Values from experiment

LiF (at 1083 nm) was studied experimentally, and its refractive index equals 1.4.
AlPO4 (at 589 nm, quartz type, along c) was studied experimentally, and its refractive index equals 1.5.
As measured, CsNO3 (at 589 nm, hexagonal, in the basal plane, 298 K) is found to have a refractive index of 1.6.
CaCO3 (Pnma, at 587.57 nm, aragonite, greatest principal value, 493 K) was studied experimentally, and its refractive index equals 1.7.
Rb (film, at 578 nm) was studied experimentally, and its refractive index equals 0.16.
NaCa3(UO2)(CO3)3(SO4)F(H2O)10 (at 589 nm, schroeckingerite, along c) was studied experimentally, and its refractive index equals 1.5.
NaBeSi3O7(OH) (C2/c, at 589 nm, eudidymite, least principal value) was studied experimentally, and its refractive index equals 1.5.
As measured, BAsO4 (at 589 nm, tetragonal, along c) is found to have a refractive index of 1.7.
KUO2AsO4(H2O)4 (at 589 nm, middle principal value) was studied experimentally, and its refractive index equals 1.6.
MgAl(SO4)2F(H2O)18 (at 589 nm, wilcoxite, single value for biaxial crystal) was studied experimentally, and its refractive index equals 1.4.
As measured, Y2O3 (film, at 600 nm) is found to have a refractive index of 1.9.
As measured, Al2O3 (R-3c, at 589 nm, corundum, ruby (Cr-doped)) is found to have a refractive index of 1.8.
TiO2 (I41/amd, powder, at 589 nm, anatase, average index) was studied experimentally, and its refractive index equals 2.5.
As measured, KMg3AlSi3O10(OH)2 (at 589 nm, phlogopite, middle principal value) is found to have a refractive index of 1.6.
As measured, WSi2 (I4/mmm, at 400 nm, C11b, along c) is found to have a refractive index of 3.4.
NaAl(CO3)(OH)2 (at 589 nm, dawsonite, Montreal natural crystal, least principal value) was studied experimentally, and its refractive index equals 1.5.
HgS (at 1000 nm, rhombohedral, in the basal plane) was studied experimentally, and its refractive index equals 2.7.
MgAl2O4 (at 589 nm, spinel, natural) was studied experimentally, and its refractive index equals 1.7.
Fe2.25Mg0.75Si4O10(OH)2 (at 589 nm, minnesotaite, least principal value) was studied experimentally, and its refractive index equals 1.6.
NaAl11O17 (at 589 nm, β-Al2O3, hexagonal, along c) was studied experimentally, and its refractive index equals 1.6.
As measured, ZnO (at 589 nm, in the basal plane, 298 K) is found to have a refractive index of 2.
BaTiO3 (at 632.8 nm, tetragonal, in the basal plane) was studied experimentally, and its refractive index equals 2.4.
As measured, Au (film, at 200 nm, 298 K) is found to have a refractive index of 1.2.
SiO2 (amorphous, at 589 nm, 291 K) was studied experimentally, and its refractive index equals 1.5.